Values from experiment

As measured, Mg2SiO4 (Pnma, forsterite, approximate, principal values along a, b and c, 300 K) is found to have a Grüneisen parameter of 1.2.
As measured, Ar (Fm-3m, fcc, 8 K) is found to have a Grüneisen parameter of 2.6.
As measured, PbS is found to have a Grüneisen parameter of 1.9.
Ta was studied experimentally, and its Grüneisen parameter equals 1.6.
KBr (low-temperature limit) was studied experimentally, and its Grüneisen parameter equals 0.29.
As measured, Fe (373 K) is found to have a Grüneisen parameter of 1.7.
CaF2 (Fm-3m, fluorite) was studied experimentally, and its Grüneisen parameter equals 1.7.
As measured, GaAs is found to have a Grüneisen parameter of 0.8.
KCl (from thermal expansion, compressibility and heat capacity) was studied experimentally, and its Grüneisen parameter equals 1.5.
As measured, H2O (P63/mmc, ice Ih (hexagonal), 80 to 265 K) is found to have a Grüneisen parameter of 0.6.
W (293 K) was studied experimentally, and its Grüneisen parameter equals 1.5.
As measured, Zn (hexagonal, 298 K) is found to have a Grüneisen parameter of 2.
As measured, NaCl is found to have a Grüneisen parameter of 1.6.
Mg2SiO4 (forsterite) was studied experimentally, and its Grüneisen parameter equals 1.1.
As measured, Pt (heat capacity taken from Debye model, 298 K) is found to have a Grüneisen parameter of 2.9.
Ca3Al2Si3O12 (garnet, 298 K) was studied experimentally, and its Grüneisen parameter equals 1.1.